Laboratory data

formula, source, unit cell
"SrTiO3 (E2_1 (perovskite type), listed as cubic)", lab-measured, a = 3.92 Å
"AgMnPb3Sb5S12 (powder, uchucchacuaite, pseudo-orthorhombic cell)", lab-measured, "a = 12.67 Å, b = 19.34 Å, c = 4.38 Å"
MnLi2(PO3)4, lab-measured, "a = 9.248 Å, b = 10.09 Å, c = 9.403 Å"
"V (Im-3m, bcc, 298 K)", lab-measured, a = 3.04 Å
Ag2SeO4 (orthorhombic), lab-measured, "a = 6.07 Å, b = 12.82 Å, c = 10.21 Å"
"La2CuO4 (orthorhombic, 298 K)", lab-measured, "a = 5.363 Å, b = 5.409 Å, c = 13.17 Å"
"K2Se (Fm-3m, CaF2 type)", lab-measured, a = 7.695 Å
"CaB3O4(OH)3(H2O) (colemanite, 298 K)", lab-measured, "a = 8.743 Å, b = 11.264 Å, c = 6.102 Å"
Li7Ge2, lab-measured, "a = 9.24 Å, b = 13.21 Å, c = 4.63 Å"
Pb2P2O7, lab-measured, "a = 6.914 Å, b = 6.966 Å, c = 12.751 Å"
"Np (P4212, β, 773 K)", lab-measured, "a = 4.966 Å, c = 3.387 Å"
Se (A8 selenium type), lab-measured, a = 4.37 Å
"NaK2Bi(NO2)6 (Fm-3, K3Co(NO2)6 type)", lab-measured, a = 10.88 Å
"TlNbWO6 (Fd-3m, defect pyrochlore)", lab-measured, a = 10.36 Å
CoMn2O4 (tetragonal spinel), lab-measured, c = 9.25 Å
Sn2P2Se6 (monoclinic), lab-measured, a = 6.827 Å